Reported measurements

Task: give the experimental result for HfC (load 50 g).
Answer: microindentation hardness 2913 kgf/mm²

Q: What microindentation hardness has been measured for Al2O3?
A: 2150 kgf/mm².

Q: What microindentation hardness has been measured for LiF?
A: 103 kgf/mm².

Task: give the experimental result for MnTe (P63/mmc, polycrystal, NiAs type).
Answer: microindentation hardness 100 kgf/mm²

Task: give the experimental result for Pd3B.
Answer: microindentation hardness 470 kgf/mm²

Q: What microindentation hardness has been measured for CrSi2 (P6222, ceramic, C40, 100 g load, hot-pressed)?
A: 1150 kgf/mm².

Q: What microindentation hardness has been measured for Al2O3?
A: 2350 kgf/mm².

Q: What microindentation hardness has been measured for ZrSi2 (load 50 g)?
A: 1063 kgf/mm².

Q: What microindentation hardness has been measured for MnO (inclusion in steel)?
A: 400 kgf/mm².

Q: What microindentation hardness has been measured for AlAs?
A: 500 kgf/mm².

Q: What microindentation hardness has been measured for InSb ((100) face, 3e+16 carriers per cm³, n-type, 50 g load, mechanically polished)?
A: 224 kgf/mm².

Task: give the experimental result for ScC.
Answer: microindentation hardness 2720 kgf/mm²

Q: What microindentation hardness has been measured for NiSi2?
A: 1019 kgf/mm².

Task: give the experimental result for TiB2 (P6/mmm, C32, hexagonal, 50 g load).
Answer: microindentation hardness 3480 kgf/mm²

Task: give the experimental result for CoSi (1273 K).
Answer: microindentation hardness 115 kgf/mm²

Q: What microindentation hardness has been measured for NdB6 (70 g load)?
A: 2540 kgf/mm².

Q: What microindentation hardness has been measured for ZrSi2 (100 g load, 293 K)?
A: 1030 kgf/mm².

Q: What microindentation hardness has been measured for Cu4Al3 (intermetallic layer in Al-Cu diffusion couple)?
A: 624 kgf/mm².

Q: What microindentation hardness has been measured for Ta3B2 (50 g load)?
A: 2770 kgf/mm².

Task: give the experimental result for Zr2Al.
Answer: microindentation hardness 580 kgf/mm²

Task: give the experimental result for Fe20Cr20Mn20Ni20Co20 (approximate value, 10 gf load).
Answer: microindentation hardness 300 kgf/mm²

Task: give the experimental result for TiB2 (cylinder, a-axis, along [0001]).
Answer: microindentation hardness 2650 kgf/mm²

Q: What microindentation hardness has been measured for Ni4B3?
A: 1486 kgf/mm².

Task: give the experimental result for ZnGeP2 (I-42d, chalcopyrite).
Answer: microindentation hardness 980 kgf/mm²

Task: give the experimental result for MoSi2 (tetragonal).
Answer: microindentation hardness 1290 kgf/mm²

Task: give the experimental result for Zr2Si (I4/mcm, C16 tetragonal, 100 g load).
Answer: microindentation hardness 1230 kgf/mm²

Q: What microindentation hardness has been measured for NiSb2 (approximate, wide spread 300 to 760, 295 K)?
A: 550 kgf/mm².

Q: What microindentation hardness has been measured for AgAlTe2 (10 and 20 g loads)?
A: 149 kgf/mm².

Q: What microindentation hardness has been measured for FeGe (hexagonal)?
A: 870 kgf/mm².

Task: give the experimental result for UB2 (P6/mmm, C32).
Answer: microindentation hardness 1510 kgf/mm²

Q: What microindentation hardness has been measured for Si3N4?
A: 3350 kgf/mm².

Q: What microindentation hardness has been measured for Cr3C2 (Pnma, D5_10)?
A: 1350 kgf/mm².